LiGaO₂ exhibits a band gap of about 5.6 eV.

Take the band gap of Tb₄GaSbS₉ to be around 2.44 eV.

$E_g$(CuAl0.5Ga0.5Se2) = 2.21 eV.

It takes around 1.1 eV to lift an electron across the band gap of Ga₂Te₃.